When Lu (approximate value) is measured, the Debye temperature is 166 K.
Researchers measured Pb (from specific heat at very low temperatures, calorimetric) and found that its Debye temperature is 108 K.
Researchers measured Hg (solid, low temperature limit) and found that its Debye temperature is 72 K.
When Ba (mostly from low-temperature calorimetry) is measured, the Debye temperature is 110 K.
Researchers measured VSi2 (film, Bloch-Grüneisen fit with parallel resistor, film from bilayer, resistivity) and found that its Debye temperature is 555 K.
Researchers measured Ag and found that its Debye temperature is 230 K.
When Al (bulk value) is measured, the Debye temperature is 370 K.
Researchers measured NiBr2(H2O)6 (Debye plus B/T^2 magnetic term fitted above the magnetic transition, up to 30 K, calorimetric) and found that its Debye temperature is 126 K.
Researchers measured Ti41.5Zr41.5Ni17 (icosahedral quasicrystal (Bergman-type), calorimetric) and found that its Debye temperature is 270 K.
Researchers measured C (graphite, Debye fit near T = 0.3 theta, calorimetric) and found that its Debye temperature is 700 K.
Researchers measured As (rhombohedral, calorimetric) and found that its Debye temperature is 290 K.
Researchers measured Cd (P63/mmc, A3) and found that its Debye temperature is 209 K.